Experiments find that PrB6 (for Pr) has an effective paramagnetic moment of 3.64 μB.
Experiments find that ZnFe2O4 (Fd-3m, spinel, for Fe) has an effective paramagnetic moment of 5.5 μB.